By experiment, one obtains for Na2Mo6Se6 (P63/m, Tl2Mo6Se6 type, shortest of the cation-chalcogen distances, for Na-Se) a bond length of 3.222 Å.
By experiment, one obtains for Sr (P63/mmc, hcp, phase above 215 C, for Sr-Sr) a bond length of 4.31 Å.
By experiment, one obtains for RbBF4 (baryte type, mean of 12 distances, for Rb-F) a bond length of 3.07 Å.
By experiment, one obtains for Li2SiO3 (Cmc21, terminal oxygen, for Si-O) a bond length of 1.591 Å.
Measurements on UO2(NO3)2(H2O)6 (water H2O(8), first H, for O-H) yield a bond length of 0.977 Å.
Measurements on As (hR2, within double layers, for As-As) yield a bond length of 2.51 Å.
Measurements on Al8FeMg3Si6 (hP18, Al(3) site, for Al-Si) yield a bond length of 2.53 Å.
Measurements on RuSb2 (Pnnm, marcasite/loellingite type, for Sb-Sb, 298 K) yield a bond length of 2.863 Å.
Measurements on TaO2 (rutile type, four of the six M-X bonds, for Ta-O) yield a bond length of 2.03 Å.
Measurements on In2O3 (Tl2O3 type, for In-O) yield a bond length of 2.15 Å.
Measurements on NH4I (CsCl type, low-temperature form, for N-I) yield a bond length of 3.78 Å.
Measurements on Xe2Sb4F21 (within the Xe2+ ion, for Xe-Xe) yield a bond length of 3.087 Å.
By experiment, one obtains for Rh (Fm-3m, fcc, for Rh-Rh) a bond length of 2.684 Å.
By experiment, one obtains for NaO3 (within ozonide ion, for O-O) a bond length of 1.353 Å.
By experiment, one obtains for V2O5 (orthorhombic, shortest V-O bond (V-O1), for V-O) a bond length of 1.58 Å.
Measurements on Mn2P2O7(H2O)2 (mean over all PO4 tetrahedra, for P-O) yield a bond length of 1.543 Å.
By experiment, one obtains for Ag (amorphous, film, possibly impurity stabilized, for Ag-Ag) a bond length of 2.9 Å.
By experiment, one obtains for TbCo2Si2 (I4/mmm, ThCr2Si2 type, for Co-Si) a bond length of 2.283 Å.
Measurements on Cs3As2Cl9 (shorter of two As-Cl distances in distorted octahedron, for As-Cl) yield a bond length of 2.25 Å.
Measurements on CuCl2 (short in-chain distance, for Cu-Cl) yield a bond length of 2.3 Å.
Measurements on CsH3(SeO3)2 (phase I, Se(2)-O(4), for Se-O, 298 K) yield a bond length of 1.703 Å.
Measurements on CuFeS2 (I-42d, chalcopyrite, for Fe-S) yield a bond length of 2.255 Å.
By experiment, one obtains for Se (α-Se type, for Se-Se) a bond length of 2.32 Å.
Measurements on Y3Al5O12 (Ia-3d, garnet, shorter of two Y-O distances, for Y-O) yield a bond length of 2.303 Å.